Experimental results

[measured] AgNbF6 (P-4c2, KNbF6 type): unit cell = a = 4.968 Å, c = 9.551 Å